Sr2Ta2O7 has a 4.6 eV band gap.

Take the band gap of SbTaO4 to be 3.7 eV.